Task: give the experimental result for TbCoO3 (GdFeO3 type, Pbnm setting).
Answer: unit cell a = 5.199 Å, b = 5.394 Å, c = 7.41 Å

Task: give the experimental result for K2BaFe(NO2)6 (cubic).
Answer: unit cell a = 10.43 Å

Q: What unit cell has been measured for SrW0.5Co0.5O3 (tetragonal perovskite, cell of 1 formula unit)?
A: a = 3.95 Å, c = 3.975 Å.

Task: give the experimental result for Tl2Mo6Se6 (P63/m).
Answer: unit cell a = 8.933 Å

Q: What unit cell has been measured for K2OsBr6 (Fm-3m, K2PtCl6 type)?
A: a = 10.3 Å.

Q: What unit cell has been measured for CsWCl6?
A: a = 12.097 Å, b = 6.327 Å, c = 15.3 Å.

Q: What unit cell has been measured for CaAl2Si2O8 (anorthite)?
A: c = 14.169 Å.

Q: What unit cell has been measured for Ti2AlN (film)?
A: c = 13.6 Å.

Q: What unit cell has been measured for Pb2MnTeO6 (cubic, small cell, half the edge of the 810 pm cell)?
A: a = 4.045 Å.

Q: What unit cell has been measured for Sc11B305?
A: a = 10.965 Å, c = 24.087 Å.

Task: give the experimental result for CuFe2S3 (cubanite, orthorhombic).
Answer: unit cell a = 6.46 Å, b = 11.12 Å, c = 6.23 Å

Task: give the experimental result for ZnFe(SO4)2(OH)(H2O)4 (chaidamuite).
Answer: unit cell a = 9.759 Å, b = 7.134 Å, c = 7.335 Å

Task: give the experimental result for ZrH1.93 (ε, face-centred tetragonal cell, in two-phase Zr-Y hydride, 298 K).
Answer: unit cell c = 4.452 Å

Q: What unit cell has been measured for BeAl2O4 (chrysoberyl)?
A: a = 9.4 Å, b = 5.476 Å, c = 4.427 Å.

Q: What unit cell has been measured for Pd5Sb3 (P63/mmc, Ni2In type, labelled 660 °C)?
A: a = 4.45 Å, c = 5.83 Å.

Q: What unit cell has been measured for PtBr4?
A: a = 11.99 Å, b = 14.49 Å, c = 6.33 Å.

Task: give the experimental result for Ho2Pb3Sn3S12 (orthorhombic).
Answer: unit cell a = 3.899 Å, b = 20.117 Å, c = 11.514 Å

Task: give the experimental result for Ca2.7Sr0.3Co4O9 (powder, misfit-layered cobaltite, oxygen content 9+delta).
Answer: unit cell a = 4.843 Å, c = 10.873 Å

Task: give the experimental result for K3(VO)(V2O3)(PO4)2(HPO4).
Answer: unit cell a = 7.023 Å, b = 13.309 Å, c = 14.294 Å

Q: What unit cell has been measured for GaN (P63mc, wurtzite, 300 K)?
A: a = 3.189 Å, c = 5.182 Å.

Task: give the experimental result for CdAl2Se4 (Fd-3m, spinel, phase made at 4.5 GPa and 400 C).
Answer: unit cell a = 10.77 Å

Task: give the experimental result for Ag2In2SiS6.
Answer: unit cell a = 12.138 Å, b = 7.168 Å, c = 12.117 Å

Task: give the experimental result for Cu2S (P63/mmc, β-chalcocite, high-temperature phase, stable above 105 °C).
Answer: unit cell a = 3.959 Å, c = 6.784 Å

Q: What unit cell has been measured for ZnMnO3 (R-3, ilmenite, 298 K)?
A: a = 4.965 Å, c = 13.8 Å.